## Er (P63/mmc, hcp, along c)
Measured results
linear thermal expansion coefficient: 20 10⁻⁶/K

## Pu (gamma, average, 1945 value)
Measured results
linear thermal expansion coefficient: 36 10⁻⁶/K

## CoS2 (Pa-3, pyrite)
Measured results
linear thermal expansion coefficient: 13 10⁻⁶/K

## KBr (cubic, 1000 K)
Measured results
linear thermal expansion coefficient: 72 10⁻⁶/K

## Cu0.67Zn0.24Al0.09 (Cu-25.9Zn-4.0Al by weight)
Measured results
linear thermal expansion coefficient: 18 10⁻⁶/K

## Au0.99Pt0.01 (composition converted from wt%, 288 K)
Measured results
linear thermal expansion coefficient: 15 10⁻⁶/K

## Pu (delta prime, 723 to 753 K)
Measured results
linear thermal expansion coefficient: -58 10⁻⁶/K

## Zr (298 K)
Measured results
linear thermal expansion coefficient: 5.2 10⁻⁶/K